[measured] Co(PO3)2: monoclinic angle β = 108.15 °
[measured] LiFe0.9Zn0.1SO4F (monoclinic): monoclinic angle β = 119.59 °